Values from experiment

HgIn2Te4 (I-4, defect chalcopyrite, structure assignment uncertain, 298 K) by measurement -> electron mobility 200 cm²/(V s)
V2O5 (along c, Hall, 298 K) by measurement -> electron mobility 0.03 cm²/(V s)
Si (bulk value quoted for comparison) by measurement -> electron mobility 1600 cm²/(V s)
InP (zincblende, drift, 300 K) by measurement -> electron mobility 5900 cm²/(V s)
InP (undoped, n = 5e16 to 1e17 per cm3) by measurement -> electron mobility 3700 cm²/(V s)
SiC (P63mc, 6H) by measurement -> electron mobility 450 cm²/(V s)
GaN (low doping, 298 K) by measurement -> electron mobility 1250 cm²/(V s)
Ga0.8Al0.2As (film, MBE, Si-doped 1e18 cm-3, approximate value, Hall, 298 K) by measurement -> electron mobility 950 cm²/(V s)
Hg0.8Cd0.2Te (polycrystal, 1e+17 carriers per cm³, n-type) by measurement -> electron mobility 8000 cm²/(V s)
GaAs (2.3e+17 carriers per cm³, n-type, neutron-transmutation doped, compensated, annealed 830 C, Hall, 298 K) by measurement -> electron mobility 3630 cm²/(V s)
BaTiO3 (reduced, KF flux grown, Hall, 298 K) by measurement -> electron mobility 0.1 cm²/(V s)
Bi2Te3 (film, 3.1e+19 carriers per cm³, n-type, in film plane, mixed (00l) + (015) orientation, 298 K) by measurement -> electron mobility 107 cm²/(V s)
CdO (298 K) by measurement -> electron mobility 100 cm²/(V s)
Si (low field, 300 K) by measurement -> electron mobility 1450 cm²/(V s)